Researchers measured Gd (at 488 nm) and found that its extinction coefficient is 2.7. Researchers measured CdTe (at 500 nm, cleaved in air, 300 K) and found that its extinction coefficient is 0.5. Researchers measured In2O3 (film, at 500 nm, 2350 A thick film) and found that its extinction coefficient is 0.005. Researchers measured K (at 633 nm) and found that its extinction coefficient is 1.73. Researchers measured ZnTe (film, at 650 nm, evaporated layer) and found that its extinction coefficient is 0.21. Researchers measured Ti (at 1000 nm) and found that its extinction coefficient is 3.35. When NbSi2 (P6222, at 590.4 nm, C40, in the basal plane) is measured, the extinction coefficient is 3.124. When Pt (film, at 700 nm) is measured, the extinction coefficient is 5.1. When Pt (film, at 640 nm) is measured, the extinction coefficient is 3.5. Researchers measured Ba (at 435.8 nm, in vacuum) and found that its extinction coefficient is 1.1. Researchers measured Al (film, at 250 nm) and found that its extinction coefficient is 2.6. When TiO2 (P42/mnm, film, at 266 nm, rutile, reactive sputter deposited, 298 K) is measured, the extinction coefficient is 2. When LiF (at 83.21 nm) is measured, the extinction coefficient is 0.71.